Reported measurements

When CsC4 (graphite intercalation compound, made by high-pressure melting) is measured, the superconducting temperature is 6 K.
When Zr0.92Rh0.08 (β-Zr) is measured, the superconducting temperature is 9.6 K.
When TaV2 (P63/mmc, C14, high-temperature hexagonal modification) is measured, the superconducting temperature is 10 K.
Researchers measured YBa2Cu3O7 (film, onset) and found that its superconducting temperature is 91.9 K.
Researchers measured TlMo6Se8 (Chevrel phase) and found that its superconducting temperature is 12.2 K.
When HgBa2Ca2Cu3O8 (underdoped, approximate) is measured, the superconducting temperature is 115 K.
Researchers measured Al (film, approximate; films 100-200 nm thick on sapphire) and found that its superconducting temperature is 1.5 K.
Researchers measured AuPb3 (film) and found that its superconducting temperature is 4.25 K.
When Bi2Pd is measured, the superconducting temperature is 1.7 K.
When FeTe0.8S0.2 (polycrystal, onset only, as-grown, no zero resistivity) is measured, the superconducting temperature is 8 K.
When YBa2Cu3O6.74 (quenched, then annealed at 380 C) is measured, the superconducting temperature is 70 K.
When B2LuOs (LuRuB2 type (oP16)) is measured, the superconducting temperature is 2.66 K.
Researchers measured Bi1.74Sr1.88Pb0.38CuO6 (overdoped, p about 0.22) and found that its superconducting temperature is 9.4 K.
Researchers measured Tl2Ba2Ca2Cu3O10 (polycrystal, Tl 2-2-2-3, zero resistance) and found that its superconducting temperature is 126 K.
Researchers measured MgCNi3 (Pm-3m, cubic perovskite, approximate value) and found that its superconducting temperature is 8 K.
When Tl2Ba2CaCu2O8 (tetragonal 2212) is measured, the superconducting temperature is 110 K.
When AuSn is measured, the superconducting temperature is 1.25 K.
Researchers measured Si (heavily boron-doped layer, 6e20 B per cm3, gas immersion laser doping, approximate) and found that its superconducting temperature is 0.35 K.
Researchers measured Ga (film, condensed thin film) and found that its superconducting temperature is 8.56 K.
Researchers measured SmBaSrCu3O7 and found that its superconducting temperature is 86 K.
Researchers measured Ni0.1Pd0.9Te2 (P-3m1, C6) and found that its superconducting temperature is 1.3 K.
Researchers measured Ti (film, vacuum deposited film) and found that its superconducting temperature is 0.41 K.
Researchers measured La0.6Rh4P12 (Im-3, filled skutterudite, synthesized at 4 GPa) and found that its superconducting temperature is 17 K.
When PdH (maximum, made by H implantation, transition 0.5 K broad) is measured, the superconducting temperature is 8.8 K.